Laboratory data

- GdCr6Al6 (I4/mmm, ThMn12 type, for Gd): hyperfine field (lab-measured) 16.8 T
- Fe2O3 (powder, ε, orthorhombic, Fe3 site, for Fe, 298 K): hyperfine field (lab-measured) 38.9 T